Values from experiment

composition, source, Young's modulus [GPa]
"SiO2 (amorphous, fused silica, silica optical fiber)", lab-measured, 76